Experimental results

| composition | bond length [Å], measured |
|---|---|
| BeCo (Pm-3m, CsCl type, for Be-Co) | 2.26 |
| CaH2 (SrH2 type, for Ca-H) | 2.32 |
| GaAs (tetrahedrally coordinated structure, for Ga-As) | 2.44 |
| CoSi2 (Fm-3m, fluorite type, for Co-Si) | 2.32 |
| C (graphite, approximate, within the layer, for C-C) | 1.42 |
| Ca3(VO4)2 (average over E3 tetrahedron, for V-O) | 1.694 |
| Th (Fm-3m, fcc, for Th-Th) | 3.61 |
| TaSnS2 (P63/mmc, powder, for Ta-S) | 2.47 |